Reported measurements

compound & method & Poisson's ratio \\
\hline
EuB6 (from elastic constants, c12/(c11+c12), along [100], 200 K) & experiment & 0.092 \\
Sn & experiment & 0.357 \\
SiO2 (amorphous, vitreous silica, 298 K) & experiment & 0.17 \\
NaCl (Fm-3m, rock salt, Hill average of measured single-crystal constants, 300 K) & experiment & 0.254 \\
U (298 K) & experiment & 0.23 \\
Al (from Voigt-averaged single-crystal elastic constants) & experiment & 0.347 \\
Pt (polycrystal) & experiment & 0.387 \\
Al2O3 (ceramic, sintered) & experiment & 0.22 \\
Al2O3 (α) & experiment & 0.254 \\
Al & experiment & 0.331 \\
Cu (polycrystal, electrolytic tough pitch, commercial purity, 298 K) & experiment & 0.33 \\
NaBr (Fm-3m, rock salt, Hill average of single-crystal elastic constants, 295 K) & experiment & 0.264 \\